Reported measurements

CdTe (Cd saturated, for Cd, 933 to 1193 K) by measurement -> diffusion prefactor D0 330 cm²/s